Experimental results

- TiSi2: melting point (experimental) 1800 K
- ZrC: melting point (experimental) 3714 K